Task: give the experimental result for UO2 (cubic, 298 K).
Answer: density 10.97 g/cm³

Q: What density has been measured for Mg (technically pure)?
A: 1.74 g/cm³.

Q: What density has been measured for Na4Sn3S8 (C2/c, monoclinic)?
A: 3.23 g/cm³.

Q: What density has been measured for Fe5TaB2?
A: 10.3 g/cm³.

Q: What density has been measured for Ca5(PO4)3(OH) (hydroxyapatite, relative density)?
A: 3.155 g/cm³.

Q: What density has been measured for Ba0.975La0.01667TiO3 (powder, tetragonal, X-ray density)?
A: 6.009 g/cm³.

Task: give the experimental result for Na8Al6Si6O24Cl2 (P-43n, sodalite).
Answer: density 2.27 g/cm³

Q: What density has been measured for Ba(Pr0.5Ta0.5)O3 (perovskite-type)?
A: 7.383 g/cm³.

Q: What density has been measured for Al (99.996% purity, 293 K)?
A: 2.698 g/cm³.

Q: What density has been measured for Ga2Te3 (1013 K)?
A: 5.346 g/cm³.

Task: give the experimental result for Ca3Al2Si3O12 (Ia-3d, garnet).
Answer: density 3.594 g/cm³

Task: give the experimental result for LiAlSi2O6(H2O) (bikitaite).
Answer: density 2.3 g/cm³

Task: give the experimental result for Cu3SbSe4 (I-42m, stannite type, 298 K).
Answer: density 5.77 g/cm³

Q: What density has been measured for Np2O5 (monoclinic)?
A: 8.18 g/cm³.

Q: What density has been measured for Ag5SbS4 (stephanite, natural mineral, specific gravity)?
A: 6.275 g/cm³.

Q: What density has been measured for XeF4 (solid, monoclinic)?
A: 4.1 g/cm³.